Reported measurements

MgSiO3 (R-3, ilmenite structure, 298 K) | measured | elastic constant C14 -27 GPa